Laboratory data

formula	magnetic order (measured)
GdCo2B2 (zero field)	antiferromagnetic
Cu2MnAl (Heusler, atomically ordered)	ferromagnetic
YbCrO3 (Pnma)	antiferromagnetic
GdIH0.73	antiferromagnetic